According to lab measurements, Bi2Sr2Ca2Cu3O10 (film, 2223, zero resistance, 2223 as dominant phase) has a superconducting temperature of 105 K.
In the laboratory, V3Ge (A15) shows a superconducting temperature of 6.1 K.
According to lab measurements, La (higher of two listed transitions) has a superconducting temperature of 5.8 K.
According to lab measurements, Mo0.025Ru0.975 has a superconducting temperature of 0.59 K.
In the laboratory, PuRhIn5 shows a superconducting temperature of 1.7 K.
In the laboratory, Ti3Bi shows a superconducting temperature of 5.8 K.
According to lab measurements, LaSi5 has a superconducting temperature of 11.5 K.
According to lab measurements, CoU (CoU type) has a superconducting temperature of 1.7 K.
According to lab measurements, Mg0.70Zn0.10Ga0.20 (amorphous) has a superconducting temperature of 0.293 K.
According to lab measurements, Mo2N has a superconducting temperature of 5 K.
According to lab measurements, Zr3Pb (Pm-3n, A15) has a superconducting temperature of 0.76 K.
In the laboratory, SnTe (2e+21 carriers per cm³) shows a superconducting temperature of 0.21 K.